## Si (donor, for Mn-Zn pair)
Lab-measured results
defect level above the valence band: 0.18 eV

## Si (double donor, +/++, interstitial, for Mn)
Lab-measured results
defect level above the valence band: 0.25 eV

## Si (acceptor, for substitutional C-substitutional In pair)
Lab-measured results
defect level above the valence band: 0.111 eV

## GaAs (deep acceptor, for Co)
Lab-measured results
defect level above the valence band: 0.35 eV

## GaP (charge state assignment Mn3+ or Mn2+ not settled, for Mn)
Lab-measured results
defect level above the valence band: 0.4 eV

## ZnS (film, doubly charged V_Zn2-, acceptor, for Zn vacancy)
Lab-measured results
defect level above the valence band: 1.09 eV

## SiC (P63mc, 6H, deep donor, V4+/5+ transition, hexagonal site, optical ionisation threshold, p-type Al-doped, for V, 6 K)
Lab-measured results
defect level above the valence band: 1.31 eV

## GaN (film, donor level of C on N site, p-type, for C)
Lab-measured results
defect level above the valence band: 0.29 eV